Experiment gives Be (polycrystal, extruded structural-grade beryllium) a linear thermal expansion coefficient of 11.5 10⁻⁶/K. Experiment gives La0.9Ca0.1MnO3 a linear thermal expansion coefficient of 10.1 10⁻⁶/K. Experiments find that ZrO2 (ceramic, sintered) has a linear thermal expansion coefficient of 9.6 10⁻⁶/K. Experiments find that SmBaCuCoO5 (layered perovskite, oxygen content 5+delta) has a linear thermal expansion coefficient of 15.5 10⁻⁶/K. Experiments find that Al2TiO5 (ceramic) has a linear thermal expansion coefficient of 1.3 10⁻⁶/K. Experiment gives Sn (I41/amd, β (white), along c, 273 to 293 K) a linear thermal expansion coefficient of 28.99 10⁻⁶/K. Experiment gives ZnGeP2 (in the basal plane, 573 to 873 K) a linear thermal expansion coefficient of 9.1 10⁻⁶/K. Experiments find that Rh (773 K) has a linear thermal expansion coefficient of 9.8 10⁻⁶/K. Experiment gives Cr2O3 (eskolaite, 273 to 973 K) a linear thermal expansion coefficient of 7.9 10⁻⁶/K. Experiment gives Al2O3 (R-3c, α (corundum), in the basal plane, 273 to 400 K) a linear thermal expansion coefficient of 5.51 10⁻⁶/K. Experiment gives Fe (α, bcc, 273 to 373 K) a linear thermal expansion coefficient of 12.3 10⁻⁶/K. Experiments find that MgO (323.5 K) has a linear thermal expansion coefficient of 11.28 10⁻⁶/K. Experiments find that Co (hcp, 298 K) has a linear thermal expansion coefficient of 12.4 10⁻⁶/K. Experiments find that SiC (whiskers, typical manufacturer value) has a linear thermal expansion coefficient of 4.5 10⁻⁶/K. Experiment gives Cu (electrolytic, hard-drawn, 293 K) a linear thermal expansion coefficient of 17.1 10⁻⁶/K. Experiments find that Co (10 K) has a linear thermal expansion coefficient of 0.035 10⁻⁶/K. Experiment gives V3N (porosity 10%, 293 to 1373 K) a linear thermal expansion coefficient of 8.1 10⁻⁶/K. Experiments find that ZnCaOS (hexagonal, mean up to 700 C, along a) has a linear thermal expansion coefficient of 12.5 10⁻⁶/K. Experiment gives SiC (ceramic, hot-pressed, dense, <1% foreign phase, 295 to 1275 K) a linear thermal expansion coefficient of 4.6 10⁻⁶/K. Experiments find that Ti3SiC2 has a linear thermal expansion coefficient of 9 10⁻⁶/K. Experiments find that BeO (average over axes, (2a+c)/3, 301 to 525 K) has a linear thermal expansion coefficient of 6.83 10⁻⁶/K. Experiment gives SrCl2 (cast, smoothed values, near peak at diffuse transition, 1000 K) a linear thermal expansion coefficient of 75.2 10⁻⁶/K. Experiments find that Ga0.26In0.74As0.60P0.40 has a linear thermal expansion coefficient of 5.4 10⁻⁶/K. Experiment gives LiB3O5 (along b, 573 K) a linear thermal expansion coefficient of 29.1 10⁻⁶/K.